Experimental results

Al18B4O33 (incongruent) by measurement -> melting point 1950 °C
KN3 by measurement -> melting point 343 °C
P (cubic) by measurement -> melting point 44.2 °C
Zr by measurement -> melting point 1858 °C
SF6 (under pressure, sublimes at 1 atm) by measurement -> melting point -50.8 °C
MgAl4O7 (cubic) by measurement -> melting point 2080 °C
H2O2 (solid) by measurement -> melting point -1.7 °C
Ca(NO3)2(H2O)4 (β, congruent, metastable) by measurement -> melting point 39.6 °C
Pr6O11 by measurement -> melting point 2040 °C
Bi (approximate) by measurement -> melting point 269.2 °C
Cs3V2Cl9 by measurement -> melting point 700 °C
Nb2N (hexagonal close-packed) by measurement -> melting point 2400 °C
NbF5 by measurement -> melting point 79 °C
LiNH2 (approximate value) by measurement -> melting point 370 °C
Sm2O3 (monoclinic) by measurement -> melting point 2300 °C
Br2 (solid) by measurement -> melting point -7.08 °C
KY(WO4)2 (monoclinic phase is a low-temperature phase) by measurement -> melting point 1075 °C
Na (β) by measurement -> melting point 97.794 °C
P (white (yellow), cubic) by measurement -> melting point 44.1 °C
MgLa (Pm-3m, CsCl type, incongruent) by measurement -> melting point 745 °C
Al (approximate) by measurement -> melting point 658 °C
KrF2XeF6 (solid) by measurement -> melting point 41 °C
KBr (Fm-3m, B1) by measurement -> melting point 732 °C
Bi2S3 (Pnma) by measurement -> melting point 727 °C
(Fe0.6Ni0.4)3(V0.96Ti0.04) (L1_2 order lost above 680 C) by measurement -> melting point 1400 °C
Cd3B7O12.65S0.85 (cubic boracite, incongruent) by measurement -> melting point 990 °C
Mg3B2O6 by measurement -> melting point 1358 °C
CaH2 by measurement -> melting point 1000 °C
Li3TiCl6 (incongruent) by measurement -> melting point 560 °C
USi3 (Pm-3m, L12, incongruent) by measurement -> melting point 1510 °C
Pt0.552Rh0.448 (Pt-30 wt% Rh alloy) by measurement -> melting point 1927 °C
In2O3 (Ia-3, cubic bixbyite) by measurement -> melting point 1910 °C